Researchers measured Cd0.196Hg0.804Te (band-edge, 24 K) and found that its electron mass is 0.0062 m_e.

Researchers measured PbSe (band edge, L valley, T <= 8 K, longitudinal) and found that its electron mass is 0.07 m_e.

Researchers measured Si (X valley, longitudinal) and found that its electron mass is 0.916 m_e.

When InN is measured, the electron mass is 0.07 m_e.